Band gap
- vanadium(IV) oxide: 0.65 eV
- strontium titanium oxide: 3.2 eV